{"formula": "(NH4)0.07K0.93H2PO4 (film, at 589.3 nm, epitaxial single-crystal film on (100) KDP, in the basal plane)", "source": "experimental", "refractive index": 1.5}
{"formula": "MgF2 (at 1080 nm, in the basal plane)", "source": "experimental", "refractive index": 1.4}
{"formula": "Cr2O3 (at 589 nm, hexagonal, least principal value)", "source": "experimental", "refractive index": 2.5}
{"formula": "LiNbO3 (at 1064 nm, doped with 5% MgO, in the basal plane, 380 K)", "source": "experimental", "refractive index": 2.2}
{"formula": "Na2Al2Si3O10(H2O)2 (at 671 nm, natrolite, greatest principal value)", "source": "experimental", "refractive index": 1.5}
{"formula": "ZrO2 (film, at 2000 nm)", "source": "experimental", "refractive index": 2}
{"formula": "(ZrO2)0.7833(Yb2O3)0.2167", "source": "experimental", "refractive index": 2.2}
{"formula": "SiC (P63mc, at 500 nm, 2H)", "source": "experimental", "refractive index": 2.7}
{"formula": "K6Ce4(SO4)9(H2O)8 (C2/c, at 488 nm, monoclinic, middle principal value, 298 K)", "source": "experimental", "refractive index": 1.6}
{"formula": "Ca2Mn(AsO4)2(H2O)2 (P21/c, at 589 nm, brandtite, greatest principal value)", "source": "experimental", "refractive index": 1.7}
{"formula": "Pb3O4 (powder, at 589 nm, pigment)", "source": "experimental", "refractive index": 2.4}
{"formula": "(NH4)3ZrF7 (at 589 nm, cubic)", "source": "experimental", "refractive index": 1.4}
{"formula": "SiO2 (amorphous, at 313.2 nm, fused silica)", "source": "experimental", "refractive index": 1.5}
{"formula": "ZnO (n_infinity, electronic long-wavelength limit, in the basal plane)", "source": "experimental", "refractive index": 1.9}
{"formula": "SiO2 (at 1000 nm, quartz)", "source": "experimental", "refractive index": 1.5}
{"formula": "MgAl2O4 (at 589 nm, spinel)", "source": "experimental", "refractive index": 1.7}
{"formula": "ZnSe (at 500 nm)", "source": "experimental", "refractive index": 2.7}
{"formula": "Zn5(OH)6(CO3)2 (at 589 nm, hydrozincite, natural mineral, about 1% Mg on Zn site, middle principal value)", "source": "experimental", "refractive index": 1.7}
{"formula": "Na0.5K0.5NbO3 (film, at 670 nm, in the basal plane, 298 K)", "source": "experimental", "refractive index": 2.2}
{"formula": "Ce2(SO4)3(H2O)4 (P21/c, at 589 nm, monoclinic, greatest principal value)", "source": "experimental", "refractive index": 1.6}
{"formula": "PbWO4", "source": "experimental", "refractive index": 2.3}
{"formula": "Ni (at 620 nm)", "source": "experimental", "refractive index": 1.8}
{"formula": "Y2Pt3(CN)12(H2O)21 (at 589 nm, middle principal value)", "source": "experimental", "refractive index": 1.6}
{"formula": "KH2PO4 (at 550 nm, in the basal plane)", "source": "experimental", "refractive index": 1.5}
{"formula": "(Pb3MgNb2O9)0.20667(PbTiO3)0.38 (at 546.1 nm, along c, 298 K)", "source": "experimental", "refractive index": 2.7}
{"formula": "Ba0.25Sr0.75Nb2O6 (in the basal plane)", "source": "experimental", "refractive index": 2.3}
{"formula": "Li2K3(NbO3)5 (at 589 nm, middle principal value)", "source": "experimental", "refractive index": 2.3}
{"formula": "HgS (at 671 nm, cinnabar, in the basal plane)", "source": "experimental", "refractive index": 2.8}
{"formula": "Ag3AsS3 (at 1064 nm, proustite, in the basal plane)", "source": "experimental", "refractive index": 2.8}
{"formula": "CaSiO3 (P-1, at 589 nm, α, least principal value)", "source": "experimental", "refractive index": 1.6}
{"formula": "Ca4Si2O7F2 (at 589 nm, middle principal value)", "source": "experimental", "refractive index": 1.6}
{"formula": "FeTa2O6 (at 589 nm, tapiolite, greatest principal value)", "source": "experimental", "refractive index": 2.4}